KAlSi3O8 (microcline, specific gravity of mineral) | measured | density 2.6 g/cm³
KAlSi3O8 (orthoclase, natural mineral) | measured | density 2.5883 g/cm³
Na2Pt(CN)4(H2O)3 (P-1) | measured | density 2.6 g/cm³
Ca2Al(OH)6Cl0.5(CO3)0.25(H2O)2.4 (C2/c, hydrocalumite) | measured | density 2.09 g/cm³
PdPS (Pbcn, PdPS type, 298 K) | measured | density 5.23 g/cm³
Fe2SiO4 (Fd-3m, γ (spinel), 296 K) | measured | density 4.849 g/cm³
Ag3PO4 | measured | density 6.4 g/cm³
TiAl (γ, tetragonal) | measured | density 3.84 g/cm³